- Y4Si2O7N2: unit cell (lab-measured) a = 7.59 Å, b = 10.44 Å, c = 10.89 Å